Measured properties

SiO2 (amorphous, Type V, dry synthetic) by measurement -> Poisson's ratio 0.17
Fe ((100) face, in-plane ratio, from elastic compliances, along [100]) by measurement -> Poisson's ratio 0.364
ZnTe (F-43m) by measurement -> Poisson's ratio 0.31
SiO2 (amorphous, fused silica) by measurement -> Poisson's ratio 0.167
W (1273 K) by measurement -> Poisson's ratio 0.29
NiTi (austenite, typical value for wire) by measurement -> Poisson's ratio 0.33
NbC0.98 (used for 600 C calculation) by measurement -> Poisson's ratio 0.243
Al2O3 (ceramic, 99.9% pure, 298 K) by measurement -> Poisson's ratio 0.26
GaAs ((111) face, in the plane of a (111) wafer) by measurement -> Poisson's ratio 0.303
InP (F-43m, zincblende, stress along <011>, transverse strain along <0-11>, from measured elastic constants, along [011], 300 K) by measurement -> Poisson's ratio 0.02
Y2O3 (ceramic, extrapolated to zero porosity, 298 K) by measurement -> Poisson's ratio 0.28
ZnO (P63mc, wurtzite, Voigt average from measured single-crystal stiffnesses) by measurement -> Poisson's ratio 0.353
Si3N4 (ceramic, 293 K) by measurement -> Poisson's ratio 0.28
Cu (average of handbook values) by measurement -> Poisson's ratio 0.36
Fe3O4 (magnetite) by measurement -> Poisson's ratio 0.26
Ba8Cu5Si41 (sample density 3.83 g/cm3, 298 K) by measurement -> Poisson's ratio 0.21